Measured properties

compound, source, vacancy migration energy [meV]
"Si (n-type, irradiated, annealing stage near 80 K)", measured, 180